[experimental] CuS (P63/mmc, at 1000 nm, covellite, unpolarised, mean over many grain orientations, natural mineral): reflectance = 49.9 %
[experimental] Hg3S2Cl2 (I213, at 546 nm, corderoite): reflectance = 15.5 %
[experimental] Cu5As2 (at 580 nm, koutekite, R1 of anisotropic polished section): reflectance = 37 %
[experimental] Ag (at 500 nm): reflectance = 98 %
[experimental] MoS2 (at 400 nm, molybdenite, in air, unpolarised, mean over grains of varied orientation in polished ore): reflectance = 28.4 %
[experimental] Cu8Bi12S22 (C2/m, at 640 nm, hodrushite, R1, polished section): reflectance = 38 %
[experimental] Ta (at 700 nm, polished surface, 293 K): reflectance = 55 %
[experimental] As4S (at 640 nm, duranusite, R1, lower of two polarisations): reflectance = 28.4 %